Reported measurements

- Ir (initial density of shock-wave samples): density (measured) 22.54 g/cm³
- K2CrO4 (Pnma, orthorhombic): density (measured) 2.73 g/cm³
- Ir (298 K): density (measured) 22.8 g/cm³
- Be3Al2Si6O18 (beryl, hydrothermal synthetic emerald, approximate): density (measured) 2.685 g/cm³
- PbTe (Fm-3m, halite, 300 K): density (measured) 8.16 g/cm³
- Al (polycrystal, tube): density (measured) 2.705 g/cm³
- Na2Al2Si3O10(H2O)3 (paranatrolite, calculated from X-ray cell): density (measured) 2.2 g/cm³
- NiFe2O4 (spinel): density (measured) 5.38 g/cm³
- Ni6Fe2(CO3)(OH)16(H2O)4 (reevesite, measured specific gravity): density (measured) 2.87 g/cm³
- GeSe: density (measured) 5.6 g/cm³
- Cu (typical value for natural mineral): density (measured) 8.94 g/cm³
- FeCr2Se4 (monoclinic, NiAs-related): density (measured) 5.71 g/cm³
- HgS (metacinnabar (β)): density (measured) 7.73 g/cm³
- AuSb2 (cubic): density (measured) 9.98 g/cm³
- Fe2O3 (specific gravity): density (measured) 5.224 g/cm³
- Sm2Si2O7 (monoclinic): density (measured) 5.2 g/cm³
- Ta (293 K): density (measured) 17 g/cm³
- CuAl4(AsO4)2(OH)8(H2O)4 (ceruleite, triclinic): density (measured) 2.7 g/cm³
- Ag16As2S11 (pearceite, natural mineral, 3.04 wt% Cu, minor Sb, Fe, Zn): density (measured) 6.33 g/cm³
- MgFe6Ge6 (P6/mmm): density (measured) 7.3 g/cm³
- Al2Si2O5(OH)4 (kaolinite, specific gravity of mineral): density (measured) 2.6 g/cm³
- Fe2O3 (near-stoichiometric reference sample): density (measured) 5.19 g/cm³
- RuS2 (powder, black precipitate from aqueous solution): density (measured) 6.14 g/cm³
- Pb (293 K): density (measured) 11.392 g/cm³